Band gap
- Rb₂Hg₆S₇: 1.55 eV
- HgO: 2.2 eV
- Ag₂HgSnS₄: 1.38 eV
- Cu₂HgGeS₄: 1.6 eV